Laboratory data

- Zr (Im-3m, β, bcc, high-temperature phase, 867 C transition): unit cell (measured) a = 3.62 Å
- LuPO4 (I41/amd, xenotime): unit cell (measured) a = 6.78 Å, c = 5.95 Å
- CrSe1.48 (powder, NiAs type, Se-rich limit of gamma phase, 59.7 at.% Se): unit cell (measured) a = 3.61 Å, c = 5.78 Å
- Na2CrO4 (orthorhombic): unit cell (measured) a = 7.15 Å, b = 9.26 Å, c = 5.86 Å
- ErCl3(H2O)6 (298 K): unit cell (measured) b = 6.47 Å
- AgCd2AlS4 (hexagonal): unit cell (measured) a = 4.13 Å, c = 6.72 Å
- MoCl3 (α): unit cell (measured) a = 6.09 Å, b = 9.74 Å, c = 7.28 Å
- Ce6MnSi2S14 (hexagonal): unit cell (measured) a = 10.25 Å, c = 5.72 Å
- SiC (α, 273-layer): unit cell (measured) a = 3.07 Å
- Zn2TiO4 (Fd-3m, spinel): unit cell (measured) a = 8.46 Å
- MgZn2 (η, hexagonal): unit cell (measured) a = 5.21 Å, c = 8.6 Å
- Co(NH3)5(H2O)SO4I (Fm-3m, K2PtCl6 type (J1_1)): unit cell (measured) a = 10.64 Å
- BaTi6Cr2O16(H2O) (I4/m, redledgeite, natural sample): unit cell (measured) a = 10.15 Å, c = 2.95 Å
- Cs2LiNdCl6 (Fm-3m, elpasolite (cubic K2NaAlF6 type)): unit cell (measured) a = 10.62 Å
- TbCuAl (P-62m, ZrNiAl type): unit cell (measured) a = 7.04 Å, c = 4.04 Å
- Na2KCa2Al8Si40O96(H2O)28 (mordenite): unit cell (measured) a = 18.11 Å, b = 20.46 Å, c = 7.52 Å
- NaAlSi3O8 (powder, low albite, natural, An1.0Or0.7): unit cell (measured) a = 8.15 Å, b = 12.8 Å, c = 7.14 Å
- NiMnSb (F-43m, C1_b): unit cell (measured) a = 5.92 Å
- LaClH0.82 (R-3m, ZrBr type): unit cell (measured) a = 4.1 Å, c = 27.59 Å
- TbFe10V2 (I4/mmm, ThMn12 type): unit cell (measured) a = 8.5 Å, c = 4.77 Å
- ErRh1.1Sn3.6 (cubic, approximate composition): unit cell (measured) a = 13.72 Å
- Mg1.3Fe1.4Sn0.3O4 (Fd-3m, spinel): unit cell (measured) a = 8.48 Å
- LiMnCrO4 (Fd-3m, spinel): unit cell (measured) a = 8.2 Å
- MgNi2Sn: unit cell (measured) a = 6.05 Å
- ErFeB4 (YCrB4 type, 298 K): unit cell (measured) a = 5.86 Å, b = 11.34 Å, c = 3.38 Å
- TiCl3 (α): unit cell (measured) a = 6.16 Å
- Pb (Fm-3m, fcc, 298 K): unit cell (measured) a = 4.93 Å
- Mn23C6 (face-centred cubic): unit cell (measured) a = 10.57 Å
- NH4Cl (rock-salt): unit cell (measured) a = 6.54 Å
- Ca0.68Mn0.44Mg0.88Si2O6 (manganoan diopside (clinopyroxene)): unit cell (measured) a = 9.76 Å, b = 8.93 Å, c = 5.27 Å
- K4Eu(NCS)7(H2O)6 (B2/b setting, unique axis c): unit cell (measured) a = 25.41 Å, b = 20.32 Å, c = 6.52 Å
- TaFeTe4 (α, after heating to 450 °C, coexisting with β phase): unit cell (measured) a = 12.41 Å